## Cr0.9611Mo0.0389 (polycrystal)
Measured results
magnetic order: antiferromagnetic

## CoF2 (tetragonal, rutile-related)
Measured results
magnetic order: antiferromagnetic

## Fe(NH4)(SO4)2(H2O)12
Measured results
magnetic order: antiferromagnetic

## FeCr2O4 (Fd-3m, spinel)
Measured results
magnetic order: ferrimagnetic

## Fe0.524V0.476 (P42/mnm, sigma)
Measured results
magnetic order: ferromagnetic

## EuFe4As12 (Im-3, filled skutterudite)
Measured results
magnetic order: ferromagnetic

## LiZn0.5Mn1.5O4 (powder, spinel)
Measured results
magnetic order: ferromagnetic

## PuP (rock-salt)
Measured results
magnetic order: ferromagnetic

## Pd3Co (fcc)
Measured results
magnetic order: ferromagnetic

## Fe3GeTe2 (monolayer, itinerant)
Measured results
magnetic order: ferromagnetic

## Fe4SiO5(OH)4 (cronstedtite)
Measured results
magnetic order: antiferromagnetic

## FeBr2 (hexagonal, metamagnetic)
Measured results
magnetic order: antiferromagnetic

## LaFeO3 (powder, 4.2 K)
Measured results
magnetic order: antiferromagnetic

## GdRu2Ge2
Measured results
magnetic order: antiferromagnetic

## LaTiO3 (perovskite, Type G, stoichiometric)
Measured results
magnetic order: antiferromagnetic

## UCoGe (Pnma, TiNiSi type)
Measured results
magnetic order: ferromagnetic